Fe2Br2(NO)4 (for Fe, 80 K) | measured | quadrupole splitting 1.76 mm/s
ZnS (F-43m, sphalerite, Fe2+ impurity in ZnS, for Fe, 300 K) | measured | quadrupole splitting 0.8 mm/s
Cu2FeSnS4 (stannite, tetrahedral Fe2+, for Fe, 298 K) | measured | quadrupole splitting 2.9 mm/s
FeNb0.6W0.4O4 (intermediate-valence Fe doublet, for Fe, 180 K) | measured | quadrupole splitting 1.68 mm/s
Fe2O3 (α, magnetically split, for Fe, 296 K) | measured | quadrupole splitting 0.42 mm/s
Gd2Fe14B (8j2 site, for Fe, 298 K) | measured | quadrupole splitting 0.31 mm/s
SrFe12O19 (12k site, field at 30° to EFG axis, for Fe, 300 K) | measured | quadrupole splitting 0.7 mm/s
MnFe2(PO4)2(OH)2(H2O)6 (manganostrunzite, Fe3+, Fe(1) site, for Fe, 298 K) | measured | quadrupole splitting 0.79 mm/s
FeNb0.5W0.5O4 (Fe2+ doublet, two-doublet fit, for Fe, 573 K) | measured | quadrupole splitting 1.09 mm/s
NdNiSn (orthorhombic, minority Sn substituting on the Ni site, for Sn, 298 K) | measured | quadrupole splitting 1.16 mm/s
Mg0.914Fe0.076Al1.999O4 (Fd-3m, spinel, tetrahedral Fe2+, minor doublet; natural, unannealed, for Fe, 295 K) | measured | quadrupole splitting 1.65 mm/s
FeTe1.97 (powder, doublet II of two, for Fe, 298 K) | measured | quadrupole splitting 0.7 mm/s
FeOOH (β, second of two listed doublets, for Fe, 298 K) | measured | quadrupole splitting 0.95 mm/s
La0.8Sr0.2Mn0.98Fe0.02O3 (R-3c, polycrystal, rhombohedral R-3c, for Fe, 298 K) | measured | quadrupole splitting 0.23 mm/s
XeO3 (solid, 39.58 keV 129Xe resonance, for Xe, 4.2 K) | measured | quadrupole splitting 10.95 mm/s
Zn0.95Fe0.05S (P63mc, wurtzite, tetrahedral Fe2+, component with 46% intensity, for Fe, 298 K) | measured | quadrupole splitting 0.56 mm/s
CaZrTi0.4Nb0.8Fe0.8O7 (polycrystal, zirconolite, octahedral Fe site, for Fe, 298 K) | measured | quadrupole splitting 0.74 mm/s
SrFeO2.78 (Fe3+ site 2, for Fe, 298 K) | measured | quadrupole splitting 0.2 mm/s
Fe2(SO4)3(H2O)9 (coquimbite, site with 68% of Fe, for Fe) | measured | quadrupole splitting 0.26 mm/s
CoFeF5(H2O)7 (Fe3+ in FeF5(OH2) octahedra, for Fe, 293 K) | measured | quadrupole splitting 0.44 mm/s
Fe2O3 (hematite, magnetic sextet, printed negative; natural hematite in thermally altered shale, for Fe, 298 K) | measured | quadrupole splitting 0.23 mm/s
Mn4Be3(SiO4)3S (helvine, Fe2+ substituting in fourfold site, for Fe, 298 K) | measured | quadrupole splitting 0.11 mm/s
Fe3(PO4)2 (graftonite, Fe2+, M2 site, 44% area, natural mineral, for Fe, 298 K) | measured | quadrupole splitting 1.84 mm/s
YBa2(Cu0.99Fe0.01)3O7 (orthorhombic, doublet A, Fe on Cu1 site; same for Fe fraction x = 0.001 to 0.01, for Fe, 293 K) | measured | quadrupole splitting 1.56 mm/s